Reported measurements

## SrO2 (I4/mmm, tetragonal)
Measured results
density: 4.71 g/cm³

## K0.5Na0.5NbO3 (ceramic, theoretical density)
Measured results
density: 4.51 g/cm³